Pb4LiYbW2O12 (ceramic) was studied experimentally, and its ferroelectric Curie temperature equals 243 K.
As measured, KTa0.94Nb0.06O3 (extrapolated from TO2 Raman intensity above transition; Nb content approximate (about 6%)) is found to have a ferroelectric Curie temperature of 52 K.
SbSI was studied experimentally, and its ferroelectric Curie temperature equals 294 K.
RbH2AsO4 (KDP type) was studied experimentally, and its ferroelectric Curie temperature equals 110 K.
Ba0.6Sr0.4TiO3 (film, 0.5 um film on LaAlO3) was studied experimentally, and its ferroelectric Curie temperature equals 275 K.
As measured, NaNH4SeO4(H2O)2 is found to have a ferroelectric Curie temperature of 180 K.
K0.95Li0.05Ta0.4Nb0.6O3 (heating run) was studied experimentally, and its ferroelectric Curie temperature equals 442 K.
As measured, KSr2Nb5O15 is found to have a ferroelectric Curie temperature of 433 K.
SbSBr (Bridgman grown) was studied experimentally, and its ferroelectric Curie temperature equals 39 K.
As measured, TbMnO3 is found to have a ferroelectric Curie temperature of 27 K.
Pb3MgNb2O9 (cubic) was studied experimentally, and its ferroelectric Curie temperature equals 265 K.
As measured, PrBi4Ti3FeO15 (approximate) is found to have a ferroelectric Curie temperature of 1023 K.